composition	linear thermal expansion coefficient (lab-measured) [10⁻⁶/K]
Fe (398 K)	13
Al6Si2O13 (mullite, fused mullite, along b)	5.6
Fe (500 K)	14
SnO2 (P42/mnm, rutile, along c)	3.7
Zr2Be17 (mean, 80-600 F, 300 to 589 K)	10
Cr2O3 (298 to 1273 K)	8.6
Si2N2O (ceramic, 298 to 1273 K)	4.3
Al2O3 (mean linear, 273 to 1273 K)	8.8
BeO (ceramic, mean up to the stated temperature)	10
La2Zr2O7 (298 to 1273 K)	9
La0.85Sr0.15Cr0.935V0.05Co0.015O3 (ceramic)	10
CsF (Fm-3m, NaCl structure, 200 K)	32
CrO2 (tetragonal, along c, 298 K)	-15
Tl (P63/mmc, hcp, 273 to 373 K)	29
Hf (298 K)	6.1
BaZrO3 (perovskite, dry Ar, 303 to 1273 K)	8